RbH (Fm-3m, NaCl type, 298 K) by measurement -> formation enthalpy -47.3 kJ/mol